formula & method & band gap [eV] \\
\hline
SiC (8H, 4 K) & experiment & 2.8 \\
LiNbO3 (film, sputtered film on Si) & experiment & 4.2 \\
SrGa2S4 (orthorhombic) & experiment & 4.4 \\
Zn3As2 (approximate value) & experiment & 1.0 \\
GeS (Pnma, orthorhombic, 4.2 K) & experiment & 1.74 \\
InAs (77 K) & experiment & 0.41 \\
Si (diamond, indirect, 300 K) & experiment & 1.12 \\
ZnSnP2 & experiment & 1.62 \\
GaInP2 (spontaneously ordered sample, approximate value) & experiment & 1.8 \\
SrB6 (at X point, approximate, ARPES) & experiment & 1.0 \\
AlN (P63mc, wurtzite, low-temperature data where available) & experiment & 6.28 \\
(Cs5KCl)2Cs5Ga15Ge9Se48 (tetragonal) & experiment & 2.76 \\
NiO (approximate) & experiment & 3.8 \\
TmTe (4f13 to 4f12 5d gap) & experiment & 0.3 \\
SiO2 (amorphous, fused silica) & experiment & 8.3 \\
AlSb (indirect) & experiment & 1.66 \\